Measured properties

composition & method & refractive index \\
\hline
NiSO4(H2O)6 (at 589 nm, tetragonal, relative to air, in the basal plane) & experiment & 1.5 \\
TiO2 (P42/mnm, at 1000 nm, rutile, in the basal plane) & experiment & 2.5 \\
K1.6Li0.3Al10.7O17 (β''-alumina, along c) & experiment & 1.6 \\
SiO2 (at 589 nm, cristobalite) & experiment & 1.5 \\
FeF3 (at 589 nm, along c) & experiment & 1.6 \\
Ca3Fe2(SiO4)3 (Ia-3d, at 589 nm, andradite garnet, demantoid variety) & experiment & 1.9 \\
Tl2Mn(SO4)2(H2O)6 (at 670.8 nm, greatest principal value) & experiment & 1.6 \\
BaAl2Si3O10(H2O)4 (P-421m, at 589 nm, edingtonite, tetragonal, natural mineral, Old Kilpatrick, minor Ca, Na, K, middle principal value) & experiment & 1.6 \\
Ca0.18Mg1.82Si2O6 (at 589 nm, clinopyroxene, greatest principal value) & experiment & 1.7 \\
InP (298 K) & experiment & 3.1 \\
Fe2(SO4)3(H2O)6 (at 589 nm, least principal value) & experiment & 1.6 \\
Mg6Al2(CO3)(OH)16(H2O)4 (at 589 nm, hydrotalcite, in the basal plane, 298 K) & experiment & 1.5 \\